Values from experiment

## Al (monovacancy)
Measured results
vacancy migration energy: 0.62 eV

## MgO (for O)
Measured results
vacancy migration energy: 2.42 eV

## NaBr (for Na)
Measured results
vacancy migration energy: 0.84 eV

## Si (depends on vacancy charge state; lower of two values, for Si)
Measured results
vacancy migration energy: 0.18 eV

## Ge (singly negative vacancy, n-type)
Measured results
vacancy migration energy: 0.42 eV

## AgBr (for Ag)
Measured results
vacancy migration energy: 0.34 eV

## W (bcc)
Measured results
vacancy migration energy: 1.78 eV

## Cu
Measured results
vacancy migration energy: 0.7 eV

## Au (Fm-3m, fcc)
Measured results
vacancy migration energy: 0.82 eV

## LaMnO3 (perovskite, for O)
Measured results
vacancy migration energy: 0.73 eV

## Pb (Fm-3m, fcc, deduced from annealing stage III after irradiation)
Measured results
vacancy migration energy: 0.43 eV

## Re (hcp)
Measured results
vacancy migration energy: 2.2 eV